composition, source, magnetic order
LaMn1.9Fe0.1Si2 (conical and canted ferromagnetic structure below 50 K), lab-measured, ferromagnetic
Fe65Al35 (disordered alloy), lab-measured, ferromagnetic
"Fe2CrAl (Fm-3m, L21)", lab-measured, ferromagnetic
"Fe3O4 (film, ALD film, post-annealed in H2/Ar)", lab-measured, ferrimagnetic
Nd0.5Ca0.5MnO3, lab-measured, antiferromagnetic
MnTe (hexagonal), lab-measured, antiferromagnetic
Eu3Ga8 (metamagnetic behaviour in field), lab-measured, antiferromagnetic
"CaRuO3 (Cmcm, post-perovskite)", lab-measured, antiferromagnetic
NiI2(NH3)6, lab-measured, antiferromagnetic
CuO (below 225 K), lab-measured, antiferromagnetic
"UB2C (β, rhombohedral, itinerant)", lab-measured, ferromagnetic
"Mn2.4Sn0.6O4 (I41/amd, hausmannite type)", lab-measured, ferrimagnetic
Fe2O3 (γ (maghaemite)), lab-measured, ferrimagnetic
FeTe (bulk), lab-measured, antiferromagnetic